Reported measurements

Measurements on K2Pt(CN)6 (relative to platinum metal, for Pt, 4.2 K) yield an isomer shift of -2.1 mm/s. Measurements on EuS (153Eu 103-keV transition, relative to Eu2O3, for Eu, 4.2 K) yield an isomer shift of 15 mm/s. By experiment, one obtains for KTaO3 (relative to 181W in single-crystal W source, for Ta, 298 K) an isomer shift of -8.11 mm/s. Measurements on CoGaFeO4 (Fd-3m, polycrystal, spinel, A site, relative to Fe in Rh at 30 K, for Fe, 5 K) yield an isomer shift of 0.14 mm/s. By experiment, one obtains for Li0.5Mg0.3Cr1.25Fe1.05O4 (ceramic, spinel, against alpha-Fe, octahedral B site, for Fe, 77 K) an isomer shift of 0.43 mm/s. By experiment, one obtains for NaMg1.6Fe1.4Al6(BO3)3Si6O18(OH)4 (R3m, tourmaline (dravite-schorl), against Fe metal; Fe2+ at Y site, doublet of 12.1% area, for Fe, 298 K) an isomer shift of 1.16 mm/s. Measurements on Mg0.9Fe0.1Al3BSiO9 (grandidierite, relative to Fe; Fe3+, for Fe, 298 K) yield an isomer shift of 0.33 mm/s. By experiment, one obtains for BaCo0.2Zn0.2Ti0.4Fe11.2O19 (P63/mmc, polycrystal, M-type hexaferrite (magnetoplumbite), 12k' component, alpha-Fe calibration, for Fe, 298 K) an isomer shift of 0.35 mm/s. By experiment, one obtains for Ag3Fe(CN)6 (relative to iron metal, for Fe, 298 K) an isomer shift of -0.147 mm/s. By experiment, one obtains for Fe2O3 (maghemite, against metallic Fe, tetrahedral A site, for Fe, 4 K) an isomer shift of 0.36 mm/s. By experiment, one obtains for FeCl2 (relative to iron foil, high-spin Fe(II), for Fe) an isomer shift of 1.16 mm/s. By experiment, one obtains for Al4(Fe(CN)6)3 (relative to metallic iron, for Fe, 300 K) an isomer shift of -0.157 mm/s. Measurements on FeTe2 (Pnnm, powder, marcasite, vs metallic iron at room temperature, for Fe, 293 K) yield an isomer shift of 0.47 mm/s. By experiment, one obtains for Mo (relative to alpha-Fe; dilute 57Fe source atoms in this host, sign converted to absorber convention, for Fe, 298 K) an isomer shift of 0.06 mm/s. By experiment, one obtains for KFeS2 (against Pd(Co) source at 298 K, for Fe, 298 K) an isomer shift of -0.01 mm/s. Measurements on IrO2 (relative to iridium metal, for Ir) yield an isomer shift of -0.93 mm/s.